Values from experiment

Experiment gives IrB0.9 (hexagonal) a density of 17.39 g/cm³. Experiment gives Cu (technically pure, 298 K) a density of 8.903 g/cm³. Experiment gives Ti3Al (P63/mmc, D0_19) a density of 4.2 g/cm³. Experiment gives ZnTe (cubic, 298 K) a density of 5.72 g/cm³. Experiment gives CaHPO4(H2O)2 (brushite) a density of 2.318 g/cm³. Experiment gives Cu2SiTe3 (300 K) a density of 5.69 g/cm³. Experiments find that Be2BO3(OH) (hambergite) has a density of 2.37 g/cm³. Experiments find that Pb31Cu24Cl62(OH)48 (I4/mmm, pseudoboleite, calculated from X-ray cell) has a density of 5.07 g/cm³. Experiment gives Co(NH3)6Cl2 a density of 1.497 g/cm³. Experiments find that Al2O3 has a density of 4.05 g/cm³. Experiment gives YSi2 a density of 4.35 g/cm³. Experiment gives Pb3CaNa(PO4)3 (P63/m, powder, apatite-type, X-ray density) a density of 5.63 g/cm³. Experiment gives Y3Al5O12 (garnet, doped with 0.725 wt% Nd) a density of 4.56 g/cm³. Experiment gives Ni0.444Fe0.311Co0.245 (Perminvar, nominal 45Ni-30Fe-25Co taken as wt%) a density of 8.6 g/cm³. Experiments find that PbTe (rock salt, 300 K) has a density of 8.2 g/cm³. Experiments find that Mg3As2 (298 K) has a density of 3.148 g/cm³.